Laboratory data

[lab-measured] Ge (heat capacity taken from Debye model, 298 K): Grüneisen parameter = 0.77
[lab-measured] BaF2 (Fm-3m, fluorite, low-temperature limit): Grüneisen parameter = 0.3